Reported measurements

By experiment, one obtains for GaSe (298 K) a density of 5.03 g/cm³.